Sr0.52Ba0.48Nb2O6 (along c, 130 K) by measurement -> thermal conductivity 1.1 W/(m K)
WSe2 (polycrystal, bulk, solid-state reaction, 923 K) by measurement -> thermal conductivity 1.4 W/(m K)